Experimental results

- (XeF4)(SbF5)2 (shortest Xe-F in the XeF3+ cation, for Xe-F): bond length (experimental) 1.83 Å
- AlO(OH) (diaspore, for O-H): bond length (experimental) 1.005 Å
- U (A20, for U-U): bond length (experimental) 2.77 Å
- ErGa4Ti2 (I4/mmm, powder, YbMo2Al4 type, for Er-Ti): bond length (experimental) 3.62 Å
- (NH4)3Tc2Cl8(H2O)2 (shortest of four Tc-Cl distances, for Tc-Cl): bond length (experimental) 2.33 Å
- NH4Cd(PO3OH)(OH) (Pnma, for P-O): bond length (experimental) 1.54 Å
- Pr (to 6 neighbours in adjacent layers, for Pr-Pr, 298 K): bond length (experimental) 3.639 Å
- NaVSe2 (for Na-Se): bond length (experimental) 2.95 Å
- FeBr3 (for Fe-Br): bond length (experimental) 2.63 Å
- KCN (for C-N): bond length (experimental) 1.16 Å
- Cu3(SO3)2(H2O)2 (monovalent Cu site, shortest of three distances, for Cu-O): bond length (experimental) 2.11 Å
- Ni (Fm-3m, cubic closest packed (A1), for Ni-Ni): bond length (experimental) 2.487 Å
- Fe2.08Si0.92O4 (Fd-3m, spinel, octahedral site, for Fe-O): bond length (experimental) 2.136 Å
- Cs2NaInF6 (Fm-3m, K2NaCrF6 type, for In-F): bond length (experimental) 2.039 Å
- Cu1.5Mo6Se8 (R-3, rhombohedral, shortest intracluster distance, within Mo3 triangle, for Mo-Mo): bond length (experimental) 2.685 Å
- LaSrAlO4 (apical oxygen, longer than octahedron average, for Al-O, along c): bond length (experimental) 2.01 Å
- SmS (powder, black semiconducting phase, for Sm-S, 298 K): bond length (experimental) 2.98 Å
- CrF2 (P21/c, monoclinic, shortest of three distances, for Cr-F): bond length (experimental) 1.98 Å
- Tm (P63/mmc, hcp, for Tm-Tm): bond length (experimental) 3.45 Å
- Ba2Ca(B3O6)2 (mean of bonds outside B3O6 ring, for B-O): bond length (experimental) 1.32 Å
- NbSe3 (Se pair in the tightly paired chains, for Se-Se): bond length (experimental) 2.37 Å
- Mn7SiO12 (braunite, Mn3+ M2 site, mean of six bonds, for Mn-O): bond length (experimental) 2.035 Å
- Ba0.97Eu0.03Lu2Si3O10 (P21/m, powder, BaGd2Si3O10 type, average over Si2 tetrahedron, for Si-O, 295 K): bond length (experimental) 1.62 Å
- Pd (for Pd-Pd): bond length (experimental) 2.75 Å